| compound | piezoelectric coefficient d33 [pC/N], experimental |
|---|---|
| Bi2WO6 | 40 |
| Ca0.85Li0.075Ce0.075Bi4Ti4O15 (ceramic, Aurivillius, textured 98%, RTGG) | 33 |
| Pb(Mg0.3333Nb0.6667)0.7Ti0.3O3 ([001] poled, domain engineered, along [001]) | 2000 |
| PbZr0.2Ti0.8O3 (film, random orientation, film on substrate) | 81 |
| AlN (hexagonal (6mm)) | 5 |
| LiNbO3 (corundum, 298 K) | 6 |
| BaTiO3 (ceramic, 298 K) | 152 |
| Ba0.85Ca0.15Zr0.1Ti0.9O3 (ceramic, perovskite, at R-(O)-T phase boundary, 298 K) | 620 |
| LiTaO3 (trigonal (3m)) | 9 |
| PbZr0.384Ti0.416Zn0.02613Ni0.00653Li0.0105Mn0.02Nb0.12315Sb0.01368O3 (ceramic) | 330 |
| Bi3.96Ce0.04Ti2.94W0.03Ta0.03O12 (ceramic, 298 K) | 24.7 |
| Pb(In0.12Mg0.14Nb0.4Ti0.34)O3 | 2200 |
| K0.48Na0.48Li0.04Nb0.96Bi0.04O3 (ceramic, perovskite, pressureless sintered ceramic) | 50 |
| PbTiO3 (P4mm, ceramic, tetragonal perovskite) | 56 |
| PbZr0.45Ti0.55O3 (film, oriented film on substrate, along [111]) | 55 |
| PbZr0.53Ti0.47O3 (film, printed thick film on alumina, clamped by substrate) | 140 |
| Pb(Zn0.3333Nb0.6667)O3 (perovskite, effective coefficient along cut direction, along [111]) | 83 |
| (K0.44Na0.52Li0.04)(Nb0.86Ta0.10Sb0.04)O3 (ceramic) | 410 |
| PbNi0.1667Nb0.3333Ti0.345Zr0.155O3 (ceramic, poled, near morphotropic phase boundary) | 900 |
| Pb0.93La0.07(Zr0.6Ti0.4)0.9825O3 | 710 |
| Pb((Mg0.3333Nb0.6667)0.4Ti0.352Zr0.248)O3 (ceramic, perovskite, Sm-doped) | 910 |
| Pb0.66Bi0.34Ti0.66Sc0.34O3 (ceramic, perovskite) | 260 |
| Bi0.75Ba0.25Fe0.75Ti0.25O3 (ceramic, doped with 0.1 wt% MnO2) | 116 |
| K0.40Na0.60NbO3 (normal crystal, approximate) | 165 |